Laboratory data

composition, source, unit cell
"Fe5C2 (χ, 298 K)", measured, "a = 11.588 Å, b = 4.579 Å, c = 5.059 Å"
PbS (quenched from 780 C), measured, a = 5.936 Å
"CuInSe2 (film, Cu:In:Se 24:24.46:51.55)", measured, a = 5.78 Å
Mn0.33TaS2 (P6322), measured, c = 12.697 Å
"(SnSe)1.15(V1.28Se2)6 (film, SnSe sublattice of misfit layer compound)", measured, a = 5.941 Å
"FeP2 (loellingite, 298 K)", measured, b = 5.657 Å
"CsBi2Ti2NbO9.80 (P4/mmm, powder, tetragonal layered perovskite, 973 K)", measured, "a = 3.894 Å, c = 15.582 Å"
Cd(MnO4)2(H2O)6 (powder), measured, "a = 8.04 Å, b = 13.91 Å, c = 5.34 Å"
"Zr0.897Y0.206O2.103 (cubic, vacuum annealed at 2000 C, slightly oxygen-deficient)", measured, a = 5.139 Å
"ClF3 (solid, 153 K)", measured, "a = 6.09 Å, b = 8.825 Å, c = 4.52 Å"
"YOF (Fm-3m, β, fluorite structure, metastable phase)", measured, a = 5.363 Å
"SbSI (orthorhombic, ferroelectric)", measured, "a = 8.525 Å, b = 10.137 Å, c = 4.097 Å"
"KOH(H2O) (setting P1121/a, unique axis c)", measured, "a = 7.887 Å, b = 5.837 Å, c = 5.851 Å"
"NdFe5.5Ga6.5 (I4/mmm, ThMn12 type)", measured, "a = 8.741 Å, c = 5.109 Å"
"Pb2(TeO3)(SO4) (adanite, monoclinic)", measured, b = 10.755 Å
"Mn2As2O7 (powder, thortveitite type)", measured, "a = 6.744 Å, b = 8.755 Å, c = 4.803 Å"
"NH3 (P213, cubic, 171 K)", measured, a = 5.138 Å
"CrO2 (P42/mnm, rutile)", measured, "a = 4.42 Å, c = 2.92 Å"
ThReB4 (ThMoB4 type), measured, "a = 7.436 Å, b = 9.606 Å, c = 3.715 Å"
FeGdC (hexagonal), measured, "a = 9.12 Å, c = 5.97 Å"
Lu2(OH)4SO4 (powder), measured, "a = 13.841 Å, b = 3.526 Å, c = 6.25 Å"
Pu5Rh4, measured, "a = 7.276 Å, b = 14.332 Å, c = 7.419 Å"
"CoPt (P4/mmm, CuAu (L1_0) type, ordered, face-centred tetragonal cell)", measured, "a = 3.793 Å, c = 3.675 Å"
"S (yellow, 293 K)", measured, "a = 10.5 Å, b = 12.95 Å, c = 24.6 Å"
"Pu (δ', face-centered tetragonal, face-centered tetragonal cell, 738 K)", measured, "a = 4.701 Å, c = 4.489 Å"
K5B(SO4)4 (P41), measured, "a = 9.904 Å, c = 16.215 Å"
"Ga (γ-Ga, metastable form)", measured, "b = 13.56 Å, c = 5.19 Å"
YbCu (FeB type), measured, "a = 7.568 Å, b = 4.26 Å, c = 5.771 Å"
Al9BaNi2 (P6/mmm), measured, "a = 7.93 Å, c = 3.96 Å"
"Co0.84Ni0.16As (P63/mmc, langisite)", measured, "a = 3.538 Å, c = 5.127 Å"
"Ga2Sr (P6/mmm, AlB2 type)", measured, a = 4.345 Å
Y6MnGe2S14 (hexagonal), measured, a = 9.796 Å